GeBi₄Te₇ has a band gap of around 0.21 eV. Bi₂Pb has a band gap of 0 eV. It is a metal. Y₂O₂Bi is metallic, so its band gap is 0 eV. AgBi has no band gap: it is a metal.